In the laboratory, Al (polycrystal, commercial hard-drawn, 293 K) shows a density of 2.7 g/cm³.
According to lab measurements, Mg4(CO3)3(OH)2(H2O)3 (powder) has a density of 2.16 g/cm³.